{"formula": "LuMnO3 (orthorhombic perovskite, E-type)", "source": "experimental", "magnetic order": "antiferromagnetic"}
{"formula": "GeFe2O4 (cubic spinel)", "source": "experimental", "magnetic order": "antiferromagnetic"}
{"formula": "YVO3 (perovskite, G-type below 77 K)", "source": "experimental", "magnetic order": "antiferromagnetic"}
{"formula": "LaFeO3 (canted, weak ferromagnetism)", "source": "experimental", "magnetic order": "antiferromagnetic"}
{"formula": "KMnF4 (non-collinear, canting angle 17 deg)", "source": "experimental", "magnetic order": "antiferromagnetic"}
{"formula": "Cu3(CO3)2(OH)2", "source": "experimental", "magnetic order": "antiferromagnetic"}
{"formula": "GdCo4B", "source": "experimental", "magnetic order": "ferrimagnetic"}
{"formula": "BaNd2O4 (powder)", "source": "experimental", "magnetic order": "antiferromagnetic"}
{"formula": "DyCo2B2C", "source": "experimental", "magnetic order": "ferromagnetic"}
{"formula": "BaFe18O27", "source": "experimental", "magnetic order": "ferrimagnetic"}
{"formula": "PrCuSi", "source": "experimental", "magnetic order": "ferromagnetic"}
{"formula": "Mn2As (atomically ordered)", "source": "experimental", "magnetic order": "antiferromagnetic"}
{"formula": "GdCu4Al (P6/mmm, CaCu5 type)", "source": "experimental", "magnetic order": "antiferromagnetic"}
{"formula": "CoCrFeNi (at 5 K and 50 K; paramagnetic at room temperature)", "source": "experimental", "magnetic order": "ferromagnetic"}
{"formula": "Tb (planar ferromagnet below Tc)", "source": "experimental", "magnetic order": "ferromagnetic"}
{"formula": "FePS3 (C2/m, FePS3 type)", "source": "experimental", "magnetic order": "antiferromagnetic"}